Reported measurements

According to lab measurements, LiNbO3 (at 1152.3 nm, congruently melting composition, along c, 293 K) has a refractive index of 2.1515.

In the laboratory, S (at 535 nm, orthorhombic, greatest principal value, 293 K) shows a refractive index of 2.2755.